Measured properties

compound & method & quadrupole splitting [mm/s] \\
\hline
Gd3Fe28.0Cr1.0 (Fe site group 3 of 4, for Fe, 4.2 K) & experiment & 0.02 \\
Gd2FeNbO7 (powder, distorted pyrochlore, outer doublet, one of three Fe sites, for Fe, 298 K) & experiment & 2.3 \\
RbFeBr3 (P63/mmc, for Fe, 298 K) & experiment & 1.27 \\
NaSn2F5 (for Sn, 80 K) & experiment & 1.86 \\